Experimental results

Q: What Néel temperature has been measured for TbMo6S8 (nominal Tb content 1.0 to 1.2)?
A: 1 K.